Measured properties

ZnAl2O4 (gahnite (spinel), specific gravity of natural mineral) by measurement -> density 4.5 g/cm³
Pd0.919Cu0.081 by measurement -> density 11 g/cm³
ZnHg3Se3Br2 (hexagonal, calculated from X-ray cell) by measurement -> density 6.9 g/cm³
Na2HAsO4(H2O)7 (298 K) by measurement -> density 1.9 g/cm³
As2Se3 (amorphous, glass) by measurement -> density 4.6 g/cm³
CeSi2 (tetragonal, 298 K) by measurement -> density 5.3 g/cm³
Am2O3 by measurement -> density 12 g/cm³
Cd3As2 (tetragonal) by measurement -> density 6.2 g/cm³
Ce by measurement -> density 6.7 g/cm³
N2 (solid) by measurement -> density 0.96 g/cm³
Pb16Sb18S43 (calculated from X-ray cell) by measurement -> density 5.7 g/cm³
SNSb2F11 (P21/c, 293 K) by measurement -> density 3.3 g/cm³
Nd2(SO4)3(H2O)8 (303.65 K) by measurement -> density 2.8 g/cm³
CdSiP2 by measurement -> density 4 g/cm³
Be2SiO4 by measurement -> density 3 g/cm³
Si(CNS)4 (orthorhombic, 293 K) by measurement -> density 1.4 g/cm³